Laboratory data

Experiments find that NiCl2(H2O)4 (monoclinic, 298 K) has a unit cell of a = 10.9 Å, b = 9.35 Å, c = 6 Å. Experiment gives La0.67Ba0.33Mn0.8Ni0.2O3 (ceramic, orthorhombic perovskite) a unit cell of a = 5.48 Å, b = 7.76 Å, c = 5.53 Å. Experiments find that V2O5 (orthorhombic) has a unit cell of a = 3.563 Å, b = 11.51 Å, c = 4.369 Å. Experiments find that Ti0.67O0.33 (α, O in solid solution) has a unit cell of c = 4.816 Å.